compound, source, electron mobility [cm²/(V s)]
"GaAs (1e+17 carriers per cm³, n-type, carriers is doping concentration, 298 K)", lab-measured, 5000
"HgGa2Se4 (I-4, thiogallate, rough value, 298 K)", lab-measured, 400
"InAs (film, heavily Si-doped thin film, sheet density 6.19e13 cm-2, Hall, 295 K)", lab-measured, 3620
"Mg2Si (Fm-3m, antifluorite, 300 K)", lab-measured, 405
"Cd2SnO4 (film, RF reactive sputtered transparent conducting film)", lab-measured, 80
HgTe (300 K), lab-measured, 26500
"GaAs (film, 9.5e+15 carriers per cm³, 2.4 um thick layer, Hall, 300 K)", lab-measured, 3117.9
"LiNbO3 (Fe-doped, reduced crystals, photoelectrons, 298 K)", lab-measured, 0.0011
"GaAs (film, 4.5e+18 carriers per cm³, n-type, Si-doped, regular OMVPE growth, Hall)", lab-measured, 1237
"GaSb (6.8e+16 carriers per cm³, n-type, ohmic (low field), 300 K)", lab-measured, 3100
"GaAs (film, 1.7e+15 carriers per cm³, 1.7 um thick layer, Hall, 70 K)", lab-measured, 48200
"In2Se3 (film, n-type, flash evaporated at 433 K, annealed, optimum value, approximate, Hall)", lab-measured, 50
"GaAs (4.9e+17 carriers per cm³, n-type, neutron-transmutation doped, compensated, annealed 830 C, Hall, 298 K)", lab-measured, 3110
"InP (film, 2.4e+14 carriers per cm³, n-type, undoped epitaxial layer, MOCVD, Hall, 77 K)", lab-measured, 130000
"GaN (film, 1e+19 carriers per cm³, approximate; n-type, undoped epitaxial film on sapphire, 6 um thick)", lab-measured, 60
"GaAs (film, 6.7e+15 carriers per cm³, n-type, Ge-doped, MBE, Hall, 300 K)", lab-measured, 5300
"ZnO (film, 5.6e+18 carriers per cm³, n-type, P-implanted and annealed film, Hall, 298 K)", lab-measured, 31.4
"InSb (highest reported, 300 K)", lab-measured, 80000
"GaSe (P63/mmc, hexagonal, along c)", lab-measured, 80
HgBr0.25I1.75 (orthorhombic), lab-measured, 30
"PbS (3.7e+18 carriers per cm³, n-type, 300 K)", lab-measured, 614
Hg0.806Cd0.194Te (77 K), lab-measured, 450000
"GaAs (F-43m, zincblende, carrier density below 1e15 cm-3, 77 K)", lab-measured, 150000
"C (Fd-3m, diamond, 291 K)", lab-measured, 1400
InSb (77 K), lab-measured, 600000
"GaAs (intrinsic, lattice-limited, 300 K)", lab-measured, 8500
"Hg0.712Cd0.288Te (film, 4e+15 carriers per cm³, n-type layer grown on GaAs substrate, Hall, 77 K)", lab-measured, 43059
"GaAs (typical value, 300 K)", lab-measured, 8500
"SnO2 (film, 3e+20 carriers per cm³, Sb-doped, CVD film)", lab-measured, 20
"CuInSe2 (chalcopyrite, highest reported value, Hall)", lab-measured, 900
"FeSi2 (Cmce, polycrystal, β, Co-doped, n-type, 298 K)", lab-measured, 0.3
"In0.53Ga0.47As (n-type, donor density 1e17 cm-3, 300 K)", lab-measured, 7000